By experiment, one obtains for B a longitudinal speed of sound of 15000 m/s.
Measurements on Fe3O4 (magnetite) yield a longitudinal speed of sound of 7410 m/s.